By experiment, one obtains for Bi0.93Sm0.07FeO3 (R3c, ceramic, perovskite, R3c, sample has 4% Bi2Fe4O9 impurity) a unit cell of a = 5.582 Å, c = 13.844 Å. Measurements on Ho(OH)2Cl (1s monoclinic) yield a unit cell of b = 3.61 Å.